Measurements on NbBe5 yield a melting point of 1900 °C.
By experiment, one obtains for IBr a melting point of 36 °C.
Measurements on Pb7S2Br10 (incongruent, peritectic decomposition) yield a melting point of 381 °C.
By experiment, one obtains for NH4SCN (monoclinic) a melting point of 149.6 °C.
By experiment, one obtains for KAlSi2O6 (leucite, congruent) a melting point of 1686 °C.
By experiment, one obtains for ScN (Fm-3m, rocksalt) a melting point of 2550 °C.
By experiment, one obtains for Fe17Th2 a melting point of 1462 °C.
Measurements on FeAl3 (monoclinic, incongruent (peritectic)) yield a melting point of 1157 °C.
Measurements on TlSnPS4 (orthorhombic) yield a melting point of 575 °C.
By experiment, one obtains for FeNb2P (incongruent, approximate) a melting point of 1585 °C.
Measurements on V2C (approximate) yield a melting point of 2166 °C.
By experiment, one obtains for BaY2F8 a melting point of 985 °C.